Values from experiment

composition	Curie temperature (experimental) [K]
Ni(ReO4)2 (powder, monoclinic, approximate)	13
UP0.6S0.4 (approximate)	130
La0.5Ca0.5MnO3 (perovskite)	220
LaFe11.5Si1.5H1.3 (Fm-3c, NaZn13 type)	288
Co(Fe(CN)6)0.67(H2O)4 (powder, face-centered cubic Prussian blue type, ferrimagnetic ordering)	16
Co0.892Rh0.108 (Fm-3m, fcc)	1206
CoS2 (approximate)	122
CdCr2Se4	130
Pd0.9667Ni0.0333	27
Mn3.5Dy0.5N (film, ferrimagnetic ordering, printed as Néel temperature; 80 nm film on MgO(001))	255
CrTe2 (monolayer, on bilayer graphene)	200
Ho (first-order antiferromagnetic to ferromagnetic transition on cooling)	19.5
GdRh2	67
Ni	625
Fe0.888Zn0.112 (polycrystal, bcc)	981.3
MnFe2O4	552.5
Fe0.12Pt0.88 (disordered fcc, approximate value and composition)	200
Mn3CuN (perovskite, tetragonal distortion below)	143
Ni53Mn23.5Ga23.5 (polycrystal, melt-spun ribbon annealed 1 h at 1073 K, in 100 Oe)	355
Y3Fe5O12	547.9
Li0.45Zn0.1Fe2.45O4	873
RbNi0.75Co0.25F3	109
(Gd0.20Co0.80)0.856Mo0.144 (amorphous)	335
BaFe12O19 (M-type hexagonal ferrite)	723
FeCrNiO4 (Fd-3m, spinel)	598
CuCr2Se3.5Cl0.5 (approximate)	385
Ba3FeU2O9 (ordered perovskite)	123
Eu2SiO4	5.2
VFe2O3F (Fd-3m, spinel)	593
La1.2Sr1.8Mn2O7 (I4/mmm, ceramic, Sr3Ti2O7 type, in 0.1 T field)	135
Tm1.20Y1.08Gd0.72Ga0.79Fe4.21O12 (film, garnet)	450
YFe11.5Mo0.5 (tetragonal)	491